GaAs (5e+16 carriers per cm³, with W, 300 K) | measured | Schottky barrier for electrons 0.77 eV
GaAs (vacuum-cleaved surface, with Au, 298 K) | measured | Schottky barrier for electrons 0.95 eV
MoS2 (exfoliated flake, with Ti) | measured | Schottky barrier for electrons 0.05 eV
GaAs ((110) face, n-type, atomically clean surface, with W, 300 K) | measured | Schottky barrier for electrons 0.77 eV